Values from experiment

In the laboratory, Na2Mn8(Si11AlO29)(OH)7(H2O)11 (eggletonite) shows a unit cell of a = 5.554 Å, b = 13.72 Å, c = 25 Å.
In the laboratory, Ni2MnGa (tetragonal martensite, 10 K) shows a unit cell of a = 5.925 Å, c = 5.563 Å.
In the laboratory, RhPb2 (I4/mcm, CuAl2 type) shows a unit cell of c = 5.853 Å.
According to lab measurements, KAlAs2O7 (triclinic) has a unit cell of a = 6.192 Å, b = 6.297 Å, c = 8.106 Å.
According to lab measurements, SiO2 (decadodecasil 3R (DDR), porosil framework, may contain organic template) has a unit cell of a = 13.9 Å, c = 40.9 Å.
According to lab measurements, B (R-3m, β-rhombohedral, hexagonal axes) has a unit cell of a = 10.95 Å, c = 23.78 Å.
In the laboratory, SiO2 (P42/mnm, stishovite, 298 K) shows a unit cell of a = 4.18 Å, c = 2.66 Å.
According to lab measurements, Zn2Y8(SiO4)6O2 (P63/m) has a unit cell of a = 9.43 Å, c = 6.79 Å.
According to lab measurements, Gd2Br2C (P-3m1, 1T) has a unit cell of a = 3.821 Å, c = 9.824 Å.
In the laboratory, TiB2 (P6/mmm, AlB2 type) shows a unit cell of a = 3.028 Å, c = 3.228 Å.
In the laboratory, RuNb (P4/mmm, β' martensite, tetragonal, intermediate-temperature phase) shows a unit cell of c = 3.307 Å.
According to lab measurements, Hg3S2Cl2 (γ (kenhsuite), orthorhombic, metastable phase) has a unit cell of b = 16.82 Å.
According to lab measurements, Gd (Im-3m, β, bcc, high-temperature phase, stable above 1535 K) has a unit cell of a = 4.05 Å.
In the laboratory, CuGa0.25In0.75S1.5Se0.5 (F-43m, film, sphalerite, cubic sphalerite subcell, spray pyrolysis) shows a unit cell of a = 5.59 Å.
In the laboratory, KCoF3 (E2_1 (perovskite type)) shows a unit cell of a = 4.08 Å.
According to lab measurements, NaIO4 (I41/a, powder, scheelite, 303 K) has a unit cell of a = 5.34 Å, c = 11.956 Å.